{"formula": "AlN (ceramic, 98-99.8% purity)", "source": "measured", "heat capacity [J/(mol K)]": 30.4}
{"formula": "PdCl2 (298.15 K)", "source": "measured", "heat capacity [J/(mol K)]": 75.3}
{"formula": "Tc (hcp, 298 K)", "source": "measured", "heat capacity [J/(mol K)]": 23.5}
{"formula": "Cd (γ, 298.15 K)", "source": "measured", "heat capacity [J/(mol K)]": 26}
{"formula": "K2PtCl4 (298 K)", "source": "measured", "heat capacity [J/(mol K)]": 180.3}
{"formula": "ZnSO4(H2O)7 (298 K)", "source": "measured", "heat capacity [J/(mol K)]": 380.3}
{"formula": "Al2SiO5 (sillimanite, 298.15 K)", "source": "measured", "heat capacity [J/(mol K)]": 124.53}
{"formula": "Fe (298 K)", "source": "measured", "heat capacity [J/(mol K)]": 24.98}
{"formula": "GeO2 (298.15 K)", "source": "measured", "heat capacity [J/(mol K)]": 52.11}
{"formula": "S (orthorhombic, 293 K)", "source": "measured", "heat capacity [J/(mol K)]": 23.5}
{"formula": "Ta (298 K)", "source": "measured", "heat capacity [J/(mol K)]": 25.17}
{"formula": "P (red)", "source": "measured", "heat capacity [J/(mol K)]": 20.8}
{"formula": "Sb (293.2 K)", "source": "measured", "heat capacity [J/(mol K)]": 25.41}
{"formula": "Ni0.889Cr0.111 (90 Ni, 10 Cr, taken as weight percent, 293 K)", "source": "measured", "heat capacity [J/(mol K)]": 25.7}
{"formula": "Mg2Si (298 K)", "source": "measured", "heat capacity [J/(mol K)]": 67.9}
{"formula": "AlN (298 K)", "source": "measured", "heat capacity [J/(mol K)]": 30}